compound	bond length (experimental) [Å]
CaBe2(PO4)2 (grand mean over phosphate tetrahedra, for P-O)	1.53
NaNH4SeO4(H2O)2 (II, Na(II)-O10', for Na-O, 148 K)	2.41
Cs2MnF5 (mean terminal Mn-F; bridging bonds longer, for Mn-F)	1.856
Pb2Ru2O6.5 (F-43m, powder, pyrochlore, Ru-O2, ordered vacancy model, for Ru-O)	1.969
OsP2 (loellingite, four of the six metal-anion bonds, for Os-P, 298 K)	2.376
Na2Cr2O7(H2O)2 (mean Cr-O distance, for Cr-O)	1.663
K3Sb (K site with three Sb neighbours, for K-Sb)	3.48
CdF2 (Fm-3m, fluorite, for Cd-F)	2.32
Tb (P63/mmc, hcp, for Tb-Tb, 293 K)	3.515
SrIrO3 (C2/c, powder, 6H, Ir2-Ir2 across shared octahedral face, for Ir-Ir)	2.77
(NH4)2SeCl6 (Fm-3m, antifluorite structure, corrected for libration, for Se-Cl)	2.411
InS (oP8, for In-S)	2.56
BeAl2O4 (chrysoberyl, mean of six, octahedral Al(1) site, for Al-O)	1.89
K4Rb2Co2O5 (P42/mnm, terminal oxygen, for Co-O)	1.81
Zr (P63/mmc, α (hcp), six nearest neighbours; six more slightly farther, for Zr-Zr, 298 K)	3.179
BaO2 (2 nearest O; 8 more O farther away, for Ba-O)	2.68
La2CuO4 (in-plane bond of elongated CuO6 octahedron, for Cu-O, in the basal plane)	1.9
Cs2S6 (P-1, triclinic, shortest Cs-S separation, for Cs-S)	3.48
MgSiO3 (orthorhombic perovskite, shortest of six distances, for Si-O)	1.783
Bi2Eu1.1S4 (P63/m, shortest, at half-occupied Eu site, for Eu-S)	2.896
BiPO4(H2O)0.5 (shortest of several Bi-O distances, for Bi-O)	2.31
MnCl2(H2O)4 (water H2O(1), second H, for O-H)	0.947
CoSO4 (Pnma, CuSO4 type, mean of six in MeO6 octahedron, for Co-O)	2.14
La2O2SO4 (I222, powder, orthorhombic, for S-O)	1.42
U3Si2 (P4/mbm, tetragonal, for Si-Si)	2.3
Ca6(SiO4)(Si3O10) (kilchoanite, average over Ca coordination polyhedra, for Ca-O)	2.416
Be3P2 (Ia-3, Tl2O3 type, for Be-P)	2.16
(NH4)2(H3O)0.17Pt(CN)4Cl0.42(H2O)2.83 (P4mm, longer of two intrachain distances, for Pt-Pt, 298 K)	2.93
VCrO4 (Cmcm, shorter of two distances, for Cr-O)	1.95
TaS3 (P21/m, monoclinic, Ta II-S(4), triangular base, for Ta-S)	2.461
HoCuSi (P63/mmc, Ni2In (ZrBeSi) type, for Ho-Si)	3.016
K2Pt(CN)4Br0.3(H2O)3 (for Pt-Pt, along c)	2.89